Values from experiment

Be3Al2Si6O18 (P6/mcc, beryl, adiabatic, 298 K) by measurement -> bulk modulus 181 GPa
MgAl2O4 (Fd-3m, spinel, natural spinel disordered by heat treatment, isothermal, from adiabatic modulus, 298 K) by measurement -> bulk modulus 196 GPa
H2 (P63/mmc, hcp, adiabatic, 75% ortho-H2, 4.2 K) by measurement -> bulk modulus 0.17 GPa
Cr2AlC by measurement -> bulk modulus 138 GPa
MgF2 (P42/mnm, rutile, isothermal, Hill average from single-crystal constants, 298 K) by measurement -> bulk modulus 100 GPa
Tm (hcp) by measurement -> bulk modulus 46 GPa
CaO by measurement -> bulk modulus 114 GPa
Ba (isothermal, 298 K) by measurement -> bulk modulus 9.5 GPa